[measured] CuInSnSe4 (film, spray pyrolysis): band gap = 0.9 eV
[measured] GaSb (F-43m, zinc blende): band gap = 0.71 eV
[measured] As2Se3 (amorphous, approximate value): band gap = 1.7 eV
[measured] As2Te3 (approximate value, p-type): band gap = 0.6 eV
[measured] BiCuTeO (approximate value): band gap = 0.4 eV
[measured] C (amorphous, film, ta-C, hydrogen-free, 80-88% sp3): band gap = 2.5 eV
[measured] Si (approximate value): band gap = 1.1 eV
[measured] CdTe (direct, 0 K): band gap = 1.61 eV
[measured] CdSe (bulk, direct): band gap = 1.74 eV
[measured] InAs (typical value): band gap = 0.36 eV
[measured] Rb3(AlS2)3(GeS2)7 (monoclinic): band gap = 3.1 eV
[measured] ZnS (film, polycrystalline, chemical bath deposited, 0.15 M precursors): band gap = 3.47 eV
[measured] Se (gray (γ), hexagonal): band gap = 1.8 eV
[measured] InAs (cubic, direct, fit extrapolated to 0 K, 0 K): band gap = 0.41 eV
[measured] Ag2O: band gap = 1.5 eV
[measured] Sr3Ir2O7 (charge gap): band gap = 0.18 eV
[measured] NaNbO3 (approximate typical value): band gap = 3.4 eV
[measured] InSe: band gap = 1.17 eV
[measured] Sn (grey tin, semimetal, T up to about 10 K, 10 K): band gap = 0.0 eV
[measured] CuIn0.866Ga0.134S2 (film, chalcopyrite, direct, p-type, electrodeposited and annealed, composition from EDX, photocurrent action spectrum): band gap = 1.7 eV
[measured] Mg3Sb2: band gap = 0.6 eV
[measured] Ar (solid, direct): band gap = 14.2 eV
[measured] Ga0.44In0.56P (film, 300 K): band gap = 1.8 eV
[measured] Si: band gap = 1.2 eV
[measured] AgBr: band gap = 2.68 eV
[measured] In6Se7 (monoclinic, In6Te7 type, indirect): band gap = 0.34 eV
[measured] WS2 (2H, bilayer): band gap = 1.73 eV
[measured] Si (amorphous, film, hydrogenated a-Si:H, about 10 at.% H, 300 K): band gap = 1.72 eV
[measured] Si (Fd-3m, diamond, indirect, conduction band minimum near X): band gap = 1.12 eV
[measured] ZnS (approximate): band gap = 3.8 eV
[measured] AlAs (298 K): band gap = 2.31 eV
[measured] CuGaSe2: band gap = 1.7 eV